Values from experiment

composition & method & unit cell \\
\hline
FeNb3S6 (P6322) & experiment & a = 5.76 Å, c = 12.15 Å \\
Li (bcc) & experiment & a = 3.49 Å \\
TiS (P63/mmc, NiAs type, low-temperature form) & experiment & a = 3.3 Å, c = 6.44 Å \\
Al2O3 (corundum) & experiment & a = 4.76 Å, c = 13 Å \\
Fe0.962Mo0.038 (Im-3m, bcc (A2)) & experiment & a = 2.87 Å \\
Fe2Nb (P63/mmc, C14, 298 K) & experiment & a = 4.83 Å, c = 7.88 Å \\
Lu2PbSe4 (orthorhombic) & experiment & c = 4.07 Å \\
BaAl2Si2O8 (paracelsian (II), orthorhombic cell, preliminary) & experiment & a = 18.2 Å, b = 9.6 Å, c = 8.6 Å \\
La2O2SO4 (orthorhombic) & experiment & c = 13.74 Å \\
KMnF3 (monoclinic, distorted perovskite, pseudocubic perovskite cell, 78 K) & experiment & c = 4.19 Å \\
Ce4NiS7 (tetragonal K2NiF4 type) & experiment & a = 4.04 Å \\
Dy2S3 (δ) & experiment & a = 17.5 Å, b = 4.02 Å, c = 10.18 Å \\